Laboratory data

## Sr0.47Ca0.53SiO3 (minimum melting point of solid solution series)
Experimental results
melting point: 1474 °C

## Nb3Si (P42/n, Ti3P type, incongruent)
Experimental results
melting point: 1945 °C

## TiB (Pnma, FeB type, incongruent)
Experimental results
melting point: 2180 °C

## SmBa2Cu3O7 (incongruent (peritectic), oxygen content 7-δ)
Experimental results
melting point: 1061 °C

## CdBr2
Experimental results
melting point: 567 °C

## V2O3 (R-3c, Fe2O3 type)
Experimental results
melting point: 1970 °C

## Y3Al5O12 (garnet, doped with 0.725 wt% Nd)
Experimental results
melting point: 1970 °C

## W
Experimental results
melting point: 3425 °C

## PbAl2F8
Experimental results
melting point: 614 °C

## Zn(PO3)2
Experimental results
melting point: 863 °C

## Pt0.909Rh0.091 (liquidus temperature)
Experimental results
melting point: 1820 °C

## K2Pb(MoO4)2
Experimental results
melting point: 830 °C

## KBF(CN)3 (triclinic)
Experimental results
melting point: 215 °C

## Gd (β bcc)
Experimental results
melting point: 1312 °C

## ZrN (cubic)
Experimental results
melting point: 2952 °C

## SiO
Experimental results
melting point: 1702 °C